Reported measurements

| compound | zone-centre LO phonon [cm⁻¹], experimental |
|---|---|
| KI (Fm-3m, NaCl type) | 139 |
| SrF2 (Fm-3m, fluorite, 298 K) | 381 |
| NiO (Fm-3m, NaCl-type, green NiO, 298 K) | 580 |
| EuO (Fm-3m) | 435 |
| AlN (wurtzite, E1, 298 K) | 911 |
| ZnS (F-43m, zincblende) | 350 |
| In0.53Ga0.47As (F-43m, polycrystal, zincblende, GaAs-type mode, 298 K) | 271 |